Experiments find that PuO2 (Fm-3m, fluorite, 1273 K) has a thermal conductivity of 2.1 W/(m K).
Experiments find that Al2O3 (ceramic, 99.7% pure, density 3.9 g/cm3) has a thermal conductivity of 26 W/(m K).
Experiments find that YAlO3 has a thermal conductivity of 11 W/(m K).
Experiments find that PbTe (n-type, doped with 0.1 mol% PbI2, 573 K) has a thermal conductivity of 2.6 W/(m K).
Experiment gives Sm1.4Er0.6Zr2O7 (ceramic, 1473 K) a thermal conductivity of 1.5 W/(m K).
Experiments find that ZnSb (p-type, 373 K) has a thermal conductivity of 2.2 W/(m K).
Experiment gives Al2O3 (ceramic, α, 99.5% pure, bulk density 3.87 g/cm3, 673 K) a thermal conductivity of 12 W/(m K).
Experiment gives Fe3O4 (magnetite, 296 K) a thermal conductivity of 6 W/(m K).
Experiment gives Si3N4 (amorphous, 298 K) a thermal conductivity of 2.1 W/(m K).
Experiment gives Au (film, metallisation layer, typical value) a thermal conductivity of 300 W/(m K).
Experiments find that Mo (typical value) has a thermal conductivity of 140 W/(m K).
Experiments find that SiC (ceramic, recrystallized, 1366 K) has a thermal conductivity of 14 W/(m K).
Experiments find that Al2O3 (ceramic, density 3.8 g/cm3, 2073 K) has a thermal conductivity of 7.4 W/(m K).
Experiment gives ZrC (1873 K) a thermal conductivity of 40 W/(m K).
Experiment gives SiO2 (amorphous, quartz glass) a thermal conductivity of 1.4 W/(m K).
Experiment gives Ru a thermal conductivity of 120 W/(m K).